composition	Curie-Weiss temperature (measured) [K]
MnSb2O6 (metastable trigonal P31m, approximate, fit over 200-300 K)	-17
MnS (α)	-465